[measured] Ce3Al11 (La3Al11 type, ferromagnetic only between 3.2 and 6.2 K): Curie temperature = 6.2 K
[measured] Sr2FeReO6 (double perovskite): Curie temperature = 410 K
[measured] Fe5C2 (χ (Hägg carbide), approximate): Curie temperature = 521 K
[measured] Dy (hcp): Curie temperature = 89 K
[measured] TbFe4As12 (Im-3, polycrystal, filled skutterudite, ferromagnetic-like transition): Curie temperature = 38 K
[measured] URhGe (orthorhombic): Curie temperature = 9.5 K
[measured] Ce0.33Th0.67Al3: Curie temperature = 5 K
[measured] Cr0.39Co0.61S2: Curie temperature = 275 K
[measured] Fe0.58Cu0.42Cr2S4 (Fd-3m, spinel): Curie temperature = 315 K
[measured] Fe34.4Ni65.6 (fcc): Curie temperature = 875 K
[measured] MnV2O4 (tetragonal spinel): Curie temperature = 56 K
[measured] Gd5Si4 (orthorhombic Gd5Si4 type): Curie temperature = 335 K
[measured] GdCo9Fe3B6: Curie temperature = 93 K
[measured] Ni0.9443Zn0.0557: Curie temperature = 530 K
[measured] EuO (Fm-3m, rock-salt): Curie temperature = 67 K
[measured] NdAgSi (P6/mmm, AlB2 type): Curie temperature = 20 K
[measured] La0.7Sr0.3MnO3 (polycrystal, nanocrystalline grains): Curie temperature = 358.98 K
[measured] DyTiO3 (ferrimagnetic, non-collinear): Curie temperature = 64 K
[measured] Zr(Fe0.8Co0.2)2 (approximate): Curie temperature = 500 K
[measured] Co0.7Zn0.3Fe2O4 (approximate): Curie temperature = 591 K
[measured] Co0.4Zn0.6Fe2O4 (Fd-3m, spinel, ferrimagnetic ordering, printed as Néel temperature): Curie temperature = 322 K
[measured] (Y3Fe5O12)0.4(Ca3Fe2Si3O12)0.6 (ferrimagnetic garnet, listed as Néel temperature): Curie temperature = 305 K
[measured] Mn3O4 (spinel, approximate): Curie temperature = 46 K
[measured] Ni0.93Cr0.07 (cubic): Curie temperature = 250 K
[measured] Dy (ferro- or ferrimagnetic to antiferromagnetic on heating): Curie temperature = 85 K
[measured] Fe0.35Ni0.20Pt0.45 (P4/mmm, film, L1_0): Curie temperature = 580 K
[measured] Mn2VGa (Fm-3m, L21): Curie temperature = 783 K
[measured] Ba2Zn2Fe12O22: Curie temperature = 373 K
[measured] Cu0.5Fe0.5Cr2S2Se2 (Fd-3m, polycrystal, spinel, measured at 5 kOe): Curie temperature = 290 K
[measured] Gd (approximate): Curie temperature = 293 K
[measured] Gd3Fe5O12 (Ia-3d, garnet, ferrimagnetic Neel temperature): Curie temperature = 564 K
[measured] KFeCr(CN)6(H2O)2 (film, electrochemically deposited film): Curie temperature = 65 K